Experimental results

According to lab measurements, Fe3O4 (magnetite, above Curie temperature, 843 to 1273 K) has a volume thermal expansion coefficient of 50.1 10⁻⁶/K.
According to lab measurements, PbTi0.90Fe0.10O3 (cubic, 738 to 1023 K) has a volume thermal expansion coefficient of 37.5 10⁻⁶/K.
According to lab measurements, AgCl (Fm-3m, rock salt, 295 K) has a volume thermal expansion coefficient of 105 10⁻⁶/K.
According to lab measurements, BeCl2 (293 to 423 K) has a volume thermal expansion coefficient of 113 10⁻⁶/K.
In the laboratory, MgAl2O4 (300 K) shows a volume thermal expansion coefficient of 21.1 10⁻⁶/K.
According to lab measurements, MgAl2O4 has a volume thermal expansion coefficient of 22 10⁻⁶/K.
In the laboratory, HgI2 (red, 291 to 398 K) shows a volume thermal expansion coefficient of 140 10⁻⁶/K.
According to lab measurements, Mg3Al2Si3O12 (pyrope garnet, 298 K) has a volume thermal expansion coefficient of 26.3 10⁻⁶/K.
According to lab measurements, K (80 K) has a volume thermal expansion coefficient of 161 10⁻⁶/K.
According to lab measurements, GaPO4 (F-43m, powder, high-cristobalite, above the low-high cristobalite transition) has a volume thermal expansion coefficient of 21.4 10⁻⁶/K.
In the laboratory, CaO (300 K) shows a volume thermal expansion coefficient of 30.4 10⁻⁶/K.
In the laboratory, Mg2SiO4 (Fd-3m, spinel, 1000 K) shows a volume thermal expansion coefficient of 28 10⁻⁶/K.
According to lab measurements, BeCl2(H2O)4 (293 to 423 K) has a volume thermal expansion coefficient of 113 10⁻⁶/K.
In the laboratory, LiF (89 to 194 K) shows a volume thermal expansion coefficient of 61 10⁻⁶/K.
According to lab measurements, Cu (373 K) has a volume thermal expansion coefficient of 50 10⁻⁶/K.
In the laboratory, Al6Si2O13 (mullite, 1273 K) shows a volume thermal expansion coefficient of 17 10⁻⁶/K.
According to lab measurements, RhSb2 (300 K) has a volume thermal expansion coefficient of 37 10⁻⁶/K.
According to lab measurements, PbO (293 K) has a volume thermal expansion coefficient of 55 10⁻⁶/K.
According to lab measurements, BeO has a volume thermal expansion coefficient of 18 10⁻⁶/K.
According to lab measurements, Na0.56Ca0.44Al1.44Si2.56O8 (plagioclase, 473 K) has a volume thermal expansion coefficient of 13.3 10⁻⁶/K.
In the laboratory, CaO (Fm-3m, rock salt, 298 K) shows a volume thermal expansion coefficient of 37.98 10⁻⁶/K.
According to lab measurements, PbTi0.90Fe0.10O3 (tetragonal, 298 to 738 K) has a volume thermal expansion coefficient of -11.3 10⁻⁶/K.
According to lab measurements, Fe2SiO4 (olivine, 1073 K) has a volume thermal expansion coefficient of 31 10⁻⁶/K.
In the laboratory, HfMo2O8 (C2/c, powder, monoclinic (β)) shows a volume thermal expansion coefficient of 21.9 10⁻⁶/K.